Reported measurements

composition & method & magnetic order \\
\hline
FeOCl (at low temperatures) & experiment & antiferromagnetic \\
BiFeO3 (perovskite, bulk, canted spins with spiral structure) & experiment & antiferromagnetic \\
CrB2 (itinerant, incommensurate) & experiment & antiferromagnetic \\
O2 (solid, low temperature) & experiment & antiferromagnetic \\
CuV2O6 (α) & experiment & antiferromagnetic \\
Sr2Fe2O5 (brownmillerite, G-type) & experiment & antiferromagnetic \\
Ni3Fe (Pm-3m, Cu3Au type, ordered state) & experiment & ferromagnetic \\
NiO (type II) & experiment & antiferromagnetic \\
K2IrCl6 (cubic) & experiment & antiferromagnetic \\
La0.35Nd0.35Ca0.3MnO3 (perovskite) & experiment & ferromagnetic \\
Li0.5FeCr1.5O4 & experiment & ferrimagnetic \\
Nd0.75Bi0.25MnO3 (Pnma, orthorhombic perovskite, with competing weak ferromagnetism) & experiment & antiferromagnetic \\
ErMnO3 (P63cm, hexagonal, Mn spins) & experiment & antiferromagnetic \\
Pr3Ni & experiment & antiferromagnetic \\
RbFe3(SO4)2(OH)6 (R-3m, jarosite) & experiment & antiferromagnetic \\
SmCrO3 (distorted perovskite, canted) & experiment & antiferromagnetic \\
EuO (Eu-rich, oxygen vacancies) & experiment & ferromagnetic \\
HfMnP & experiment & ferromagnetic \\
CrTe & experiment & ferromagnetic \\
CeB6 (Pm-3m, CaB6 type, low-temperature, low-field phase III) & experiment & antiferromagnetic \\
CePtSn & experiment & antiferromagnetic \\
BiFeO3 (G-type with weak canting moment, 62 nm spin cycloid) & experiment & antiferromagnetic \\
Fe2MnAl (Fm-3m, L21) & experiment & ferromagnetic \\
YMnO3 (orthorhombic perovskite, E-type) & experiment & antiferromagnetic \\